| formula | magnetic order, measured |
|---|---|
| Pr0.5Sr0.5MnO3 (polycrystal, quenched rapidly in water, 4.2 K) | ferromagnetic |
| Nd0.5Sr0.5MnO3 (CE-type, charge/orbital ordered, zero field) | antiferromagnetic |
| CsMnCl3(H2O)2 (orthorhombic) | antiferromagnetic |
| DyAlO3 (Pnma, orthorhombic) | antiferromagnetic |
| Pd2MnSn | ferromagnetic |
| CsCuCl3 (P6122, 120-degree in-plane structure, helical along c, ferromagnetic chains) | antiferromagnetic |
| NaVO2 | antiferromagnetic |
| FeCl2 (metamagnetic, ferromagnetic in strong fields) | antiferromagnetic |
| CePtSi2 (Cmcm, polycrystal, CeNiGe2 type) | antiferromagnetic |
| Ba2MnUO6 (Fm-3m) | ferrimagnetic |
| EuO (Heisenberg) | ferromagnetic |
| Mn3.4Ge (I4/mmm, tetragonal Al3Ti type) | ferrimagnetic |
| KFe4(OH)4(AsO4)3(H2O)8 (pharmacosiderite) | antiferromagnetic |
| SrCuO2 (one-dimensional chain) | antiferromagnetic |
| ErNi2B2C (coexists with superconductivity) | antiferromagnetic |
| CrS | antiferromagnetic |